Experimental results

Ti0.8619Cr0.1381 (β, brine quenched, 298 K) by measurement -> elastic constant C44 44 GPa
ZnO (P63mc, wurtzite) by measurement -> elastic constant C44 45 GPa
(NH4)2Cd2(SO4)3 (P213, cubic) by measurement -> elastic constant C44 20 GPa
KI (Fm-3m, rocksalt) by measurement -> elastic constant C44 3.7 GPa
Mo (Im-3m, bcc, 298 K) by measurement -> elastic constant C44 109 GPa
MgAl2O4 (Fd-3m, spinel, 298 K) by measurement -> elastic constant C44 155 GPa
Al by measurement -> elastic constant C44 28 GPa
GaSb by measurement -> elastic constant C44 42 GPa